As measured, Cr (Im-3m, (110) face, bcc, along [001]) is found to have a Knoop hardness of 159 kgf/mm².

Al2SiO4F2 (topaz, 100 g load, natural mineral, random crystal orientation, 298 K) was studied experimentally, and its Knoop hardness equals 1340 kgf/mm².

As measured, Be2C (cubic) is found to have a Knoop hardness of 2700 kgf/mm².

NiTi (polycrystal, 50 g load, annealed, nominal composition, large elastic recovery) was studied experimentally, and its Knoop hardness equals 137 kgf/mm².

Si ((111) face, 100 g load, average over indenter directions) was studied experimentally, and its Knoop hardness equals 948 kgf/mm².

ZnSe (50 g load) was studied experimentally, and its Knoop hardness equals 120 kgf/mm².

As measured, NaNO3 is found to have a Knoop hardness of 19.2 kgf/mm².

As measured, ZnS ((011) face, 25 g load) is found to have a Knoop hardness of 178 kgf/mm².

CdTe (polycrystal, hot-pressed Irtran) was studied experimentally, and its Knoop hardness equals 45 kgf/mm².

As measured, W (Im-3m, (110) face, bcc, along [1-11]) is found to have a Knoop hardness of 343 kgf/mm².

As measured, HfC (film, 50 g load, C/Hf ratio 0.9-1.0) is found to have a Knoop hardness of 2260 kgf/mm².

Al2O3 (corundum (ruby), ruby, 0.05 wt% chromium oxide doping, 298 K) was studied experimentally, and its Knoop hardness equals 2000 kgf/mm².

VC ((001) face, along [100], 298 K) was studied experimentally, and its Knoop hardness equals 2070 kgf/mm².

As measured, C (graphite, pyrolytic graphite, 1000 g load, cracking likely, along c) is found to have a Knoop hardness of 33 kgf/mm².

InI (Cmcm, orthorhombic) was studied experimentally, and its Knoop hardness equals 27 kgf/mm².

B4C (ceramic, 0.1 kg load) was studied experimentally, and its Knoop hardness equals 2800 kgf/mm².

As measured, Ge ((111) face, 300 K) is found to have a Knoop hardness of 1020 kgf/mm².

ZnTe (zincblende, 300 K) was studied experimentally, and its Knoop hardness equals 130 kgf/mm².

LiF (600 g load) was studied experimentally, and its Knoop hardness equals 110 kgf/mm².

As measured, PbF2 (along [111]) is found to have a Knoop hardness of 200 kgf/mm².

As measured, CaF2 (Fm-3m, fluorite) is found to have a Knoop hardness of 176 kgf/mm².

WC was studied experimentally, and its Knoop hardness equals 1900 kgf/mm².

SiO2 (amorphous, fused silica, flame fused quartz, Type II) was studied experimentally, and its Knoop hardness equals 580 kgf/mm².

Ge was studied experimentally, and its Knoop hardness equals 750 kgf/mm².